{"formula": "U (orthorhombic, Reuss value from single-crystal elastic constants, 298 K)", "source": "measured", "bulk modulus [GPa]": 111.4}
{"formula": "MgO", "source": "measured", "bulk modulus [GPa]": 163}
{"formula": "Ta (adiabatic)", "source": "measured", "bulk modulus [GPa]": 190}
{"formula": "PbTe (Fm-3m, NaCl-type, 0 K)", "source": "measured", "bulk modulus [GPa]": 45.6}
{"formula": "NaCl (Fm-3m, rock salt, isothermal, 300 K)", "source": "measured", "bulk modulus [GPa]": 23.39}
{"formula": "FeF2 (P42/mnm, rutile, isothermal, 298 K)", "source": "measured", "bulk modulus [GPa]": 100}
{"formula": "Mn3O4", "source": "measured", "bulk modulus [GPa]": 137.4}
{"formula": "ZrO2 (Pnma, cotunnite)", "source": "measured", "bulk modulus [GPa]": 332}